Measured properties

Researchers measured Mn and found that its cohesive energy is 68.3 kcal/mol.